{"formula": "Ni0.777Fe0.223 (78.5 wt% Ni Permalloy, slow cooled then air quenched)", "source": "experimental", "resistivity [μΩ cm]": 20}
{"formula": "Sm (polycrystal, 78.2 K)", "source": "experimental", "resistivity [μΩ cm]": 66}
{"formula": "Ba (bcc, ultra-high purity, 273 K)", "source": "experimental", "resistivity [μΩ cm]": 29.4}
{"formula": "Ag (given as conductivity)", "source": "experimental", "resistivity [μΩ cm]": 1.62}
{"formula": "Pt (99.999% pure, annealed, residual resistivity ratio 100, 1100 K)", "source": "experimental", "resistivity [μΩ cm]": 38.45}
{"formula": "Mg (hexagonal, 293 K)", "source": "experimental", "resistivity [μΩ cm]": 4.3}
{"formula": "Re (2985 K)", "source": "experimental", "resistivity [μΩ cm]": 134}
{"formula": "Ce (293 K)", "source": "experimental", "resistivity [μΩ cm]": 78}
{"formula": "Ti3SiC2 (300 K)", "source": "experimental", "resistivity [μΩ cm]": 23}
{"formula": "Re (polycrystal, hcp, 1000 K)", "source": "experimental", "resistivity [μΩ cm]": 66}
{"formula": "YBa2Cu3O7 (Tc 92.5 K, in the basal plane, 300 K)", "source": "experimental", "resistivity [μΩ cm]": 208}
{"formula": "Pb (printed as electrical conductivity, 293 K)", "source": "experimental", "resistivity [μΩ cm]": 21}
{"formula": "CoSi", "source": "experimental", "resistivity [μΩ cm]": 168}
{"formula": "Ti (conductivity, rounded to one figure)", "source": "experimental", "resistivity [μΩ cm]": 50}
{"formula": "CoSi", "source": "experimental", "resistivity [μΩ cm]": 120}
{"formula": "Na (200 K)", "source": "experimental", "resistivity [μΩ cm]": 2.89}